According to lab measurements, Ge (at 562 nm, bulk sample) has a refractive index of 5.2.
In the laboratory, CaCO3 (at 589 nm, calcite, greatest principal value) shows a refractive index of 1.7.
In the laboratory, Na0.48Ca0.52Al1.52Si2.48O8 (at 589 nm, plagioclase (labradorite), natural, An52, composition not determined on the same pieces, least principal value) shows a refractive index of 1.6.
According to lab measurements, CaMg(CO3)2 (R-3, at 589 nm, dolomite, in the basal plane, 293 K) has a refractive index of 1.7.
According to lab measurements, Pt(NH3)2(NO2)2 (at 589 nm, greatest principal value) has a refractive index of 1.8.
According to lab measurements, KAlSi3O8 (at 589 nm, monoclinic K-feldspar, greatest principal value) has a refractive index of 1.5.
According to lab measurements, KAuCl4(H2O)2 (at 589 nm, middle principal value) has a refractive index of 1.6.
In the laboratory, Rb2Ni(SO4)2(H2O)6 (at 589 nm, greatest principal value, 298 K) shows a refractive index of 1.5.
According to lab measurements, RbI (Fm-3m, rocksalt) has a refractive index of 1.6.
According to lab measurements, Fe3(PO4)2 (P21/c, at 589 nm, sarcopside, natural mineral, middle principal value) has a refractive index of 1.7.
In the laboratory, KClO4 (at 589 nm, rhombic, middle principal value) shows a refractive index of 1.5.
In the laboratory, Ge (film, at 400 nm, 298 K) shows a refractive index of 2.3.
In the laboratory, BaTiO3 (at 546 nm, tetragonal (4mm), along c) shows a refractive index of 2.4.
According to lab measurements, TiO2 (P42/mnm, at 580 nm, rutile, along c) has a refractive index of 2.9.
In the laboratory, SiO2 (amorphous, synthetic quartz glass) shows a refractive index of 1.5.
In the laboratory, SiO2 (amorphous, at 300 nm, fused silica) shows a refractive index of 1.5.